## GaAs (F-43m, zinc blende)
Measured results
zone-centre LO phonon: 297 cm⁻¹

## GaSb
Measured results
zone-centre LO phonon: 238 cm⁻¹

## GaSb (film, GaSb mode seen in dilute-Bi GaSbBi layer, approximate, 298 K)
Measured results
zone-centre LO phonon: 233 cm⁻¹